Measured properties

BaF2 (infrared window) was studied experimentally, and its refractive index equals 1.45.

K3MoCl6 (N'g, greatest principal value) was studied experimentally, and its refractive index equals 1.702.